Experiment gives U (1000 K) a Seebeck coefficient of 17 μV/K.
Experiment gives Zn (along c, 373 K) a Seebeck coefficient of 1 μV/K.
Experiments find that Ba7.65Ga14.51Si31.84 (Pm-3n, polycrystal, 5.6e+20 carriers per cm³, type-I clathrate, n-type, 298 K) has a Seebeck coefficient of -55 μV/K.
Experiment gives Cd (273 K) a Seebeck coefficient of 2.6 μV/K.
Experiment gives La (orientation average, 150 K) a Seebeck coefficient of 0.4 μV/K.
Experiments find that Mo (2400 K) has a Seebeck coefficient of 2.9 μV/K.
Experiment gives TbB4 a Seebeck coefficient of -6.5 μV/K.
Experiments find that SnSe (polycrystal, 8e+15 carriers per cm³, p-type, arc-melted, textured; maximum value reached in 2-380 K sweep; carrier density at 300 K) has a Seebeck coefficient of 668 μV/K.
Experiments find that Na1.5Co2O4 (ceramic, highest value reached on warming, temperature not stated; nominal Na content; 77.8% dense) has a Seebeck coefficient of 104 μV/K.
Experiment gives YNi2B2C (298 K) a Seebeck coefficient of -4.7 μV/K.
Experiment gives PrSi2 a Seebeck coefficient of -3.2 μV/K.
Experiments find that Tl2Ba2Ca0.75Y0.25Cu1.96Co0.04O8 (ceramic, Tl-2212, nominal cations, 300 K) has a Seebeck coefficient of 43 μV/K.
Experiments find that UAsS (P4/nmm, PbFCl type, in the basal plane, 298 K) has a Seebeck coefficient of 37 μV/K.
Experiments find that K8Ge44 (Pm-3n, polycrystal, type I clathrate, approximate value, hot-pressed, poor metal, framework vacancies, 298 K) has a Seebeck coefficient of -80 μV/K.
Experiment gives Ge0.97Sn0.03 (film, 3.8e+19 carriers per cm³, p-type, Ga-doped, epitaxial on semi-insulating GaAs, 298 K) a Seebeck coefficient of 132 μV/K.
Experiment gives V8O15 (metallic phase above the metal-semiconductor transition, rounded characteristic value) a Seebeck coefficient of -20 μV/K.
Experiments find that TiNiSn (polycrystal, 1.3e+19 carriers per cm³, half-Heusler, n-type, as cast and annealed, minor Ti6Sn5 and Sn phases, 298 K) has a Seebeck coefficient of -320 μV/K.
Experiments find that YSi has a Seebeck coefficient of -2.5 μV/K.
Experiment gives Cr (bcc, annealed, phonon-drag maximum, 40 K) a Seebeck coefficient of 9.6 μV/K.
Experiment gives Al64Cu20Co15Si1 (decagonal quasicrystal, along c, 298 K) a Seebeck coefficient of 7.5 μV/K.
Experiment gives Cs a Seebeck coefficient of 0.2 μV/K.
Experiments find that Mg17Al12 (γ, 120 K) has a Seebeck coefficient of 2.5 μV/K.
Experiments find that Ni0.75Rh0.25 has a Seebeck coefficient of 15 μV/K.
Experiment gives RhSb3 (Im-3, film, 1e+20 carriers per cm³, skutterudite, p-type, annealed film on sapphire, about 90 nm thick, 260 K) a Seebeck coefficient of 40 μV/K.
Experiments find that Al71Pd20Mn9 (icosahedral quasicrystal, 298 K) has a Seebeck coefficient of 90 μV/K.
Experiments find that Ni0.76Al0.24 (Pm-3m, L1_2, smoothed values, 1000 K) has a Seebeck coefficient of -4.8 μV/K.
Experiment gives Rb (Im-3m, bcc, 273 K) a Seebeck coefficient of -9.2 μV/K.
Experiment gives Rh (Fm-3m, fcc, 273 K) a Seebeck coefficient of 1.5 μV/K.
Experiment gives Bi2Te3 (film, 1e+20 carriers per cm³, n-type, (001)-oriented layered PLD film, 298 K) a Seebeck coefficient of -186 μV/K.
Experiment gives Sb2Te3 (film, 3.4e+19 carriers per cm³, p-type, (00l)-oriented film, in the basal plane, 298 K) a Seebeck coefficient of 171 μV/K.
Experiment gives CrB2 (298 K) a Seebeck coefficient of -4.5 μV/K.
Experiments find that Cu3AsS4 (7.8e+19 carriers per cm³, orthorhombic) has a Seebeck coefficient of 130 μV/K.